Reported measurements

## CaCO3
Measured results
formation enthalpy: -284 kcal/mol

## ThCl4(H2O)2 (298 K)
Measured results
formation enthalpy: -436 kcal/mol

## ZnI2 (from solid iodine)
Measured results
formation enthalpy: -49 kcal/mol

## Fe0.95O (wustite, 298 K)
Measured results
formation enthalpy: -64 kcal/mol

## Rb2CO3 (298 K)
Measured results
formation enthalpy: -273 kcal/mol

## IrS2
Measured results
formation enthalpy: -30 kcal/mol

## LiBrO3 (298 K)
Measured results
formation enthalpy: -83 kcal/mol

## Na2B4O7(H2O)10 (monoclinic)
Measured results
formation enthalpy: -1500 kcal/mol